Values from experiment

LiC3 (P63/mmc, metastable, ball-milled) | measured | unit cell a = 4.3 Å, c = 7.4 Å
KCuZnTe2 (tetragonal) | measured | unit cell a = 4.269 Å, c = 14.912 Å
Er2Fe8.5Ga8.5 (R-3m, Th2Zn17 type) | measured | unit cell a = 8.759 Å, c = 12.75 Å
GdSF (P4/nmm, powder, PbFCl type) | measured | unit cell a = 3.83 Å, c = 6.85 Å
SmF3 (P-3c1, hexagonal LaF3 type, high-temperature modification) | measured | unit cell a = 7.07 Å, c = 7.24 Å
Ba3PrRu2O9 (P63/mmc, 6H perovskite) | measured | unit cell a = 5.886 Å, c = 14.607 Å
Ge2Se6(N2H4)3(N2H5)4 (triclinic) | measured | unit cell a = 6.597 Å, b = 9.381 Å, c = 9.745 Å
Sr0.5Ba0.5Nb2O6 (tetragonal tungsten bronze, crystallites in borate glass-ceramic, no rare earth added) | measured | unit cell a = 12.542 Å, c = 3.957 Å
CaTiO3 (orthorhombic perovskite) | measured | unit cell a = 5.38 Å, b = 5.442 Å, c = 7.64 Å
FeSe2 (marcasite type (ferroselite), 298 K) | measured | unit cell a = 4.801 Å, b = 5.787 Å, c = 3.586 Å
Zn2In2S5 (hexagonal, polytype IIIb) | measured | unit cell c = 46.27 Å
SrCO3 (strontianite, aragonite type) | measured | unit cell a = 5.12 Å, b = 8.4 Å
MgSiO3 (enstatite) | measured | unit cell a = 18.235 Å, b = 8.818 Å, c = 5.179 Å
Ca10.084P5.94O27.15H3.39 (hydroxyapatite) | measured | unit cell a = 9.423 Å, c = 6.883 Å
Na (P63/mmc, α, hcp, below -233 C) | measured | unit cell a = 3.767 Å, c = 6.154 Å
Na52Au80Ge30 (Im-3, Mg32(Zn,Al)49 type) | measured | unit cell a = 14.62 Å